compound, source, density [g/cm³]
"Pr (β, cubic)", measured, 6.6
"ZnFe2O4 (Fd-3m, franklinite)", measured, 5.3
"S (specific gravity, coarsely rounded)", measured, 2
"YbB2 (hexagonal, theoretical (X-ray) density)", measured, 9.5
HfN, measured, 14
"WO3 (amorphous, film, anodic oxide)", measured, 6.5
"NaIO3 (Pnma, orthorhombic)", measured, 4.3
"CaCO3 (Pnma, aragonite, natural mineral, 0.20 wt% MgO)", measured, 2.9
"LiOH(H2O) (C2/m, monoclinic)", measured, 1.5
"Na3ScF6 (P21/c, β, X-ray density)", measured, 2.9
Pb2Cl3(OH) (penfieldite), measured, 5.8
Mn2SiO4 (700 K), measured, 4.1
"Al2O3 (ruby, ruby, 0.05 wt% Cr, 293 K)", measured, 4
"Na3SbS4(H2O)9 (P213, cubic)", measured, 1.8
"K6Sm4(SO4)9(H2O)8 (C2/c, monoclinic, 298 K)", measured, 3.2
"La2(SO4)3(H2O)9 (hexagonal, 298 K)", measured, 2.8
"Ce2O3 (cubic, 298 K)", measured, 6.2
"Ti3SnC2 (P63/mmc, theoretical density from lattice parameters)", measured, 6
"GaSb (F-43m, zincblende, 300 K)", measured, 5.6
Li2MnSnSe4 (orthorhombic), measured, 4.1
"Be (P63/mmc, hcp, 298 K)", measured, 1.8
"SiC (ceramic, commercial ceramic, nominally zero porosity, 298 K)", measured, 3.1
"Ce3I(SiS4)2 (monoclinic, calculated from X-ray cell)", measured, 4.2
Au0.687Ag0.313, measured, 16